Experimental results

Experiments find that Cu (Fm-3m) has a unit cell of a = 3.614 Å.

Experiment gives Ni0.9Cu0.1Al (Pm-3m, polycrystal, B2 (CsCl type), melt-spun ribbon) a unit cell of a = 2.888 Å.